Values from experiment

## PbTiO3 (tetragonal)
Experimental results
elastic constant C33: 66 GPa

## TeO2 (paratellurite, 298 K)
Experimental results
elastic constant C33: 105.8 GPa

## Mg (adiabatic, 298 K)
Experimental results
elastic constant C33: 61 GPa

## H2O (ice I, 257 K)
Experimental results
elastic constant C33: 14.9 GPa

## K2.89Li1.55Nb5.11O15 (tetragonal)
Experimental results
elastic constant C33: 109 GPa

## Co (hexagonal, 298 K)
Experimental results
elastic constant C33: 357.4 GPa

## U (alpha, 293 K)
Experimental results
elastic constant C33: 267.63 GPa

## Re (hexagonal, 293 K)
Experimental results
elastic constant C33: 717 GPa

## AlN (P63mc, wurtzite, 300 K)
Experimental results
elastic constant C33: 390 GPa

## Mg (adiabatic, 298 K)
Experimental results
elastic constant C33: 61.64 GPa

## Sn (tetragonal, adiabatic, 293 K)
Experimental results
elastic constant C33: 87.6 GPa

## SiO2 (α-quartz, 298 K)
Experimental results
elastic constant C33: 105.94 GPa

## Al2O3 (sapphire, 293 K)
Experimental results
elastic constant C33: 497 GPa

## Mg (adiabatic, 298 K)
Experimental results
elastic constant C33: 61.7 GPa

## Ti (P63/mmc, α (hcp), 298 K)
Experimental results
elastic constant C33: 181 GPa

## GaN (P63mc, wurtzite)
Experimental results
elastic constant C33: 399 GPa

## Ag3AsS3 (proustite, 298 K)
Experimental results
elastic constant C33: 39.8 GPa

## FeCl3C13.6 (stage 2 graphite intercalation compound, HOPG-based, c-axis oriented)
Experimental results
elastic constant C33: 31 GPa

## KAlSi3O8 (monoclinic, monoclinic, unique axis along z)
Experimental results
elastic constant C33: 171 GPa

## GaSe (P-6m2, ε)
Experimental results
elastic constant C33: 31.8 GPa

## H2O (ice, adiabatic, artificial ice, 257 K)
Experimental results
elastic constant C33: 15.013 GPa

## NbO2 (293 K)
Experimental results
elastic constant C33: 388 GPa

## Zn (P63/mmc, hcp (Mg type))
Experimental results
elastic constant C33: 61.8 GPa

## Ru (P63/mmc, hcp, 173 K)
Experimental results
elastic constant C33: 633.7 GPa